Reported measurements

As (293 K) by measurement -> heat capacity 24.7 J/(mol K)
MoSi2 (I4/mmm, C11b) by measurement -> heat capacity 66.6 J/(mol K)
CaF2 (293 K) by measurement -> heat capacity 71.1 J/(mol K)
Os (mean over the range, 273 to 373 K) by measurement -> heat capacity 24.7 J/(mol K)
Ce (fcc, 293 K) by measurement -> heat capacity 26.4 J/(mol K)
Cr (mean over range, 273 to 373 K) by measurement -> heat capacity 23.9 J/(mol K)
Ir (mean over 0 to 100 C, 273 to 373 K) by measurement -> heat capacity 26 J/(mol K)
Sr (300 K) by measurement -> heat capacity 26.1 J/(mol K)
S (mean over temperature range, 288 to 370 K) by measurement -> heat capacity 24.74 J/(mol K)
CrCl3 (D0_4, trigonal, 298 K) by measurement -> heat capacity 91.8 J/(mol K)
Ca3Si2O7(H2O)3 (298 K) by measurement -> heat capacity 328.4 J/(mol K)
Ce (Fm-3m, fcc, 293 K) by measurement -> heat capacity 26.4 J/(mol K)
V2O5 (298 K) by measurement -> heat capacity 137.4 J/(mol K)
SiO2 (α-quartz, 298 K) by measurement -> heat capacity 44.43 J/(mol K)
ThC2 (α, monoclinic) by measurement -> heat capacity 56.7 J/(mol K)
SiO2 (amorphous, fused silica) by measurement -> heat capacity 45.6 J/(mol K)